Values from experiment

## AgSbS2 (miargyrite)
Measured results
monoclinic angle β: 98.48 °

## Dy3Fe27.9V1.1H3.9 (powder)
Measured results
monoclinic angle β: 97.14 °

## Na2Zn(SO4)2(H2O)4 (changoite)
Measured results
monoclinic angle β: 100.2 °

## CaAl2O4 (monoclinic)
Measured results
monoclinic angle β: 90.14 °

## Rb4Ge4Se10
Measured results
monoclinic angle β: 105.79 °

## Zn3Fe2(SeO3)6 (monoclinic)
Measured results
monoclinic angle β: 95.96 °

## ZnCl2 (β)
Measured results
monoclinic angle β: 90 °

## (NH4)2Ni(SO4)2(H2O)6 (monoclinic, H4_4)
Measured results
monoclinic angle β: 106.93 °

## MnSeO3(H2O)2 (P21/a setting)
Measured results
monoclinic angle β: 76.3 °

## PbSeO3 (molybdomenite)
Measured results
monoclinic angle β: 106.55 °

## Li13Ba8GaSb12 (monoclinic)
Measured results
monoclinic angle β: 126.73 °

## (Pt(NH3)4)3(Fe(CN)6)2(H2O)9
Measured results
monoclinic angle β: 100.52 °